Reported measurements

By experiment, one obtains for C (amorphous, film, diamond-like carbon, filtered arc, 85% sp3) a Vickers hardness of 57.9 GPa.